Consider strontium pyroantimonate (Sr₂Sb₂O₇), which has an energy gap of approximately 4.0 eV.

With an energy gap of 1.9 eV, PbO (tetragonal) is a semiconductor.